Task: give the experimental result for SiO2 (amorphous, for Ga).
Answer: activation energy of diffusion 4.15 eV

Q: What activation energy of diffusion has been measured for Fe (α and δ, dilute solution, for Co, 1073 to 1773 K)?
A: 2.68 eV.

Q: What activation energy of diffusion has been measured for Si (singly negative vacancy component, intrinsic diffusion, for As)?
A: 4.05 eV.

Q: What activation energy of diffusion has been measured for Zn (P63/mmc, hcp, for Zn, in the basal plane, 513 to 691 K)?
A: 1 eV.

Task: give the experimental result for Bi2O3 (doped with 1% CdO, high-temperature range, for Bi).
Answer: activation energy of diffusion 2.49 eV

Task: give the experimental result for Th (Fm-3m, α, fcc, for N, 1173 to 1673 K).
Answer: activation energy of diffusion 0.9757 eV

Q: What activation energy of diffusion has been measured for MgO (given as impurity migration energy, for Be)?
A: 1.68 eV.

Task: give the experimental result for Fe (α, for C).
Answer: activation energy of diffusion 0.83259 eV